Experimental results

composition	density (measured) [g/cm³]
PbSe (300 K)	8.15
Ce(SO4)2(H2O)4 (orange form, 298 K)	2.892
Cu (film, electroless deposit)	8.9
Ca2B5O9Cl(H2O) (Cc, hilgardite-4M)	2.67
RbInSnSe4 (cubic, X-ray density)	4.637
VBe2	3.8
UAl4 (orthorhombic)	6.06
Mo (commercially pure, 298 K)	10.22
Ca5(PO4)3F (apatite, calculated from unit cell)	3.2
Fe(SO4)(OH)(H2O)3 (amarantite)	2.286
Te	6.1
NiAs3 (skutterudite)	6.43
C (amorphous, film, tetrahedral amorphous carbon, 1000 A film, pulsed laser deposited at 27 J/cm2)	3.08
HfC (calculated from lattice parameter)	12.7
H6Pb10Al20(PO4)12(SO4)5(OH)40(H2O)11 (orpheite)	3.75
Pu (δ', tetragonal)	16.03